{"formula": "Ca3Fe2Si3O12 (andradite garnet, 294 to 963 K)", "source": "lab-measured", "volume thermal expansion coefficient [10⁻⁶/K]": 20.6}
{"formula": "ZrW2O8 (γ (orthorhombic), mean below room temperature, metastable phase)", "source": "lab-measured", "volume thermal expansion coefficient [10⁻⁶/K]": -3.4}
{"formula": "NaI (Fm-3m, B1, 193 to 273 K)", "source": "lab-measured", "volume thermal expansion coefficient [10⁻⁶/K]": 135}
{"formula": "MoO3 (mean over range, 195 to 294 K)", "source": "lab-measured", "volume thermal expansion coefficient [10⁻⁶/K]": 70}
{"formula": "Y (273 K)", "source": "lab-measured", "volume thermal expansion coefficient [10⁻⁶/K]": 28.3}
{"formula": "CsBSi5O12 (Ama2, powder, CAS zeolite type, orthorhombic, 973 K)", "source": "lab-measured", "volume thermal expansion coefficient [10⁻⁶/K]": 54}
{"formula": "W (three times linear coefficient)", "source": "lab-measured", "volume thermal expansion coefficient [10⁻⁶/K]": 14}
{"formula": "CaWO4 (I41/a, powder, scheelite, 298 to 1273 K)", "source": "lab-measured", "volume thermal expansion coefficient [10⁻⁶/K]": 47.5}
{"formula": "Fe2SiO4 (298 K)", "source": "lab-measured", "volume thermal expansion coefficient [10⁻⁶/K]": 26.1}
{"formula": "Mg (298 K)", "source": "lab-measured", "volume thermal expansion coefficient [10⁻⁶/K]": 78.3}
{"formula": "LiI (mean over a range from 273 K)", "source": "lab-measured", "volume thermal expansion coefficient [10⁻⁶/K]": 167}
{"formula": "Mg2SiO4 (olivine, 1073 K)", "source": "lab-measured", "volume thermal expansion coefficient [10⁻⁶/K]": 44}
{"formula": "MnO (Fm-3m, manganosite, 293 to 1123 K)", "source": "lab-measured", "volume thermal expansion coefficient [10⁻⁶/K]": 34.5}
{"formula": "CrO3 (90 to 195 K)", "source": "lab-measured", "volume thermal expansion coefficient [10⁻⁶/K]": 170}
{"formula": "Pb", "source": "lab-measured", "volume thermal expansion coefficient [10⁻⁶/K]": 88}
{"formula": "Mg2SiO4 (Pnma, α (olivine))", "source": "lab-measured", "volume thermal expansion coefficient [10⁻⁶/K]": 37.2}